Measured properties

In the laboratory, Re (enthalpy of atomisation at 298 K, 298 K) shows a cohesive energy of 783 kJ/mol.
In the laboratory, C (standard atomisation enthalpy at 298 K, 298 K) shows a cohesive energy of 717 kJ/mol.
In the laboratory, Mn (sublimation enthalpy at 298 K, 298 K) shows a cohesive energy of 281 kJ/mol.
According to lab measurements, Ge (enthalpy of formation of monatomic gas at 298 K, 298 K) has a cohesive energy of 376.6 kJ/mol.